- Tl4PbS3 (incongruent): melting point (measured) 437 °C
- As2O3 (α): melting point (measured) 314 °C
- P2S5: melting point (measured) 286 °C
- PrMg3: melting point (measured) 798 °C
- PbSe (Fm-3m, rocksalt): melting point (measured) 1062 °C
- CeO2 (approximate): melting point (measured) 2550 °C
- Sb2S3 (rhombic): melting point (measured) 546 °C
- Rb3PrF6 (congruent): melting point (measured) 778 °C
- P4S3 (orthorhombic): melting point (measured) 172.5 °C
- Ga3Te3I (congruent): melting point (measured) 692 °C
- Sm: melting point (measured) 1073 °C
- TbFeO3 (approximate): melting point (measured) 1720 °C
- W2B: melting point (measured) 2740 °C
- Pd3Be (incongruent): melting point (measured) 960 °C
- CoFe2O4 (Fd-3m, inverse spinel): melting point (measured) 1570 °C
- Nb2Be17: melting point (measured) 1750 °C
- Yb2O3: melting point (measured) 2375 °C
- ZrO2: melting point (measured) 2677 °C
- K2WO4: melting point (measured) 919 °C
- TmI2 (CdI2 type): melting point (measured) 756 °C
- TaIr3: melting point (measured) 2500 °C
- Pr2(MoO4)3 (tetragonal): melting point (measured) 1030 °C
- KAlSi2O6 (leucite): melting point (measured) 1693 °C
- PbGa6Te10 (congruent, maximum slightly off stoichiometry towards PbTe): melting point (measured) 730 °C
- TiIr (congruent): melting point (measured) 2130 °C
- SnF2: melting point (measured) 219 °C
- Cu2CoGeS4 (tetragonal, congruent): melting point (measured) 1050 °C
- CrO3: melting point (measured) 196 °C
- CaMgSiO4: melting point (measured) 1503 °C
- Pb8P2O13: melting point (measured) 860 °C
- ZnF2: melting point (measured) 870 °C
- GaBr3: melting point (measured) 121 °C